Experiments find that TaN (hexagonal) has a thermal conductivity of 9.6 W/(m K).

Experiments find that SiO2 (amorphous, fused silica, 144 K) has a thermal conductivity of 0.9306 W/(m K).

Experiments find that Cu (400 K) has a thermal conductivity of 395 W/(m K).

Experiment gives Ne (solid, 4.2 K) a thermal conductivity of 4.2 W/(m K).